formula & method & refractive index \\
\hline
BaSO4 (at 589 nm, barite, least principal value) & experiment & 1.637 \\
CsF (at 390 nm) & experiment & 1.48 \\
CaSO4 (at 589 nm, anhydrite, single listed value) & experiment & 1.58 \\
KNO3 (rhombic, greatest principal value) & experiment & 1.5064 \\
Mg2Al4Si5O18 (at 589 nm, β-indialite (low-temperature hexagonal), in the basal plane) & experiment & 1.541 \\
Be3Al2Si6O18 (at 589 nm, beryl, low-alkali variety, along c) & experiment & 1.564 \\
Gd3Al2Ga3O12 (at 520 nm, garnet, Ce-doped) & experiment & 1.9 \\
Ir (at 443 nm) & experiment & 1.81 \\
Mg3BeAl8O16 (at 589 nm, taaffeite, natural gemstone 1, along c) & experiment & 1.7182 \\
BaTiO3 (tetragonal, undoped, along c, 293 K) & experiment & 2.36 \\
Mn5Si5O15 (P-1, at 589 nm, vittingeite, middle principal value) & experiment & 1.733 \\
HfOCl2(H2O)8 (at 589 nm, middle principal value) & experiment & 1.557 \\
Cu3(IO3)6(H2O)2 (at 589 nm, bellingerite, greatest principal value) & experiment & 1.99 \\
BP (film, approximate, infrared) & experiment & 3 \\
CaSrV2O7(H2O)3 (at 589 nm, delrioite, greatest principal value) & experiment & 1.866 \\
SiO2 (at 66138 nm, quartz, in the basal plane, 298 K) & experiment & 2.1553 \\